According to lab measurements, CaCl2 (rutile type, four of the six M-X bonds, for Ca-Cl) has a bond length of 2.74 Å.
In the laboratory, Al2O3 (R-3c, corundum, mean over AlO6 octahedron, for Al-O) shows a bond length of 1.91 Å.
According to lab measurements, NbCl4 (for Nb-Nb) has a bond length of 3.06 Å.
According to lab measurements, P4N4F8 (P21/c, cyclic tetramer, monoclinic, molecular crystal, for P-F) has a bond length of 1.51 Å.
In the laboratory, YBa2Cu3O6.45 (Pmmm, orthorhombic, Y-O(3) bond, for Y-O) shows a bond length of 2.397 Å.
In the laboratory, SO3 (P21/c, β (asbestos-like), shortest of three S-O distances, for S-O) shows a bond length of 1.41 Å.
In the laboratory, U2N2Se (P-3m1, Ce2O2S type, for U-N, 4 K) shows a bond length of 2.23 Å.
In the laboratory, (NH4)3ThF7 (Pnma, shared (bridging) F, for Th-F) shows a bond length of 2.59 Å.
In the laboratory, GaSb (zincblende, for Ga-Sb) shows a bond length of 2.65 Å.
According to lab measurements, HgBr2 (two nearest Br neighbours, for Hg-Br) has a bond length of 2.48 Å.
In the laboratory, GdIH0.80 (P63mc, 2s, for Gd-I) shows a bond length of 3.166 Å.
According to lab measurements, Se (α-monoclinic, for Se-Se) has a bond length of 2.32 Å.
According to lab measurements, In (tI2, for In-In, 298 K) has a bond length of 3.252 Å.
According to lab measurements, NaI (Fm-3m, rock-salt, for Na-I, 288 K) has a bond length of 3.231 Å.
In the laboratory, KNaThF6 (P-3, for K-F) shows a bond length of 2.68 Å.
According to lab measurements, AuBrSe (bridging Se, shorter of two distances, for Au-Se) has a bond length of 2.45 Å.
In the laboratory, BeO (P63mc, wurtzite, one of two inequivalent bonds, for Be-O) shows a bond length of 1.645 Å.
In the laboratory, NSSb2F11 (P21/c, for N-S) shows a bond length of 1.42 Å.
In the laboratory, Dy4B4O11F2 (C2/c, shortest Dy-O at Dy1 site, for Dy-O, 293 K) shows a bond length of 2.336 Å.
According to lab measurements, Al (for Al-Al) has a bond length of 2.9 Å.
According to lab measurements, Yb3Al5O12 (Ia-3d, garnet, dodecahedral site, shorter of two distances, for Yb-O) has a bond length of 2.283 Å.
In the laboratory, KNiF3 (Pm-3m, cubic perovskite, for K-F) shows a bond length of 2.837 Å.
According to lab measurements, Zn3Cl6(H2O)4 (Pbca, shortest, octahedral Zn(1) site to water, for Zn-O) has a bond length of 2.02 Å.
In the laboratory, HgO (within zig-zag chains, for Hg-O) shows a bond length of 2.05 Å.
In the laboratory, FeSO4(H2O)7 (mean of six in MeO6 octahedron, for Fe-O) shows a bond length of 2.124 Å.
According to lab measurements, HgCr2S4 (Fd-3m, powder, spinel, tetrahedral site, for Hg-S) has a bond length of 2.5 Å.
In the laboratory, FeSiO3 (orthoferrosilite (orthopyroxene), mean of 7 bonds, M2 site, for Fe-O) shows a bond length of 2.352 Å.
According to lab measurements, Dy4B4O11F2 (C2/c, shortest Dy-O, Dy2 site, for Dy-O, 293 K) has a bond length of 2.253 Å.
According to lab measurements, ScB12 (Fm-3m, UB12 type, for B-B) has a bond length of 1.705 Å.
According to lab measurements, MnSe (F-43m, sphalerite (B3), for Mn-Se) has a bond length of 2.546 Å.
In the laboratory, SnS2 (P-3m1, CdI2 type, for Sn-S) shows a bond length of 2.56 Å.
According to lab measurements, ZnO (for Zn-O) has a bond length of 1.978 Å.